Values from experiment

- Cr3Si (Pm-3n, Cr3Si type (A15)): Vickers hardness (measured) 1005 kgf/mm²
- Mo0.9929Pt0.0071 (186 K): Vickers hardness (measured) 330 kgf/mm²
- Au (approximate): Vickers hardness (measured) 50 kgf/mm²
- Fe18.5Ni78.5Cr3 (polycrystal): Vickers hardness (measured) 100 kgf/mm²
- Dy (hcp, 10 kg load): Vickers hardness (measured) 44 kgf/mm²
- SiC (ceramic, sintered, 0.5 kg load, 298 K): Vickers hardness (measured) 2500 kgf/mm²
- WC (hexagonal): Vickers hardness (measured) 2700 kgf/mm²
- Lu (P63/mmc, hcp, annealed): Vickers hardness (measured) 77 kgf/mm²
- B4C (ceramic, hot pressed): Vickers hardness (measured) 3200 kgf/mm²
- Ti55Nb30Si15 (amorphous, melt-quenched metallic glass ribbon): Vickers hardness (measured) 580 kgf/mm²
- SiO2 (quartz): Vickers hardness (measured) 1100 kgf/mm²
- ZrN (film, cathodic arc ion plated coating, 5-7 um thick): Vickers hardness (measured) 3200 kgf/mm²
- CaCO3 (Pnma, (001) face, aragonite): Vickers hardness (measured) 447 kgf/mm²
- Sm (298 K): Vickers hardness (measured) 64 kgf/mm²
- NiAl (Pm-3m, HV0.01 load): Vickers hardness (measured) 270 kgf/mm²
- Al0.4754Ti0.2033Cr0.3213N (film, fcc solid solution, arc ion plated film, droplet-free area): Vickers hardness (measured) 2730 kgf/mm²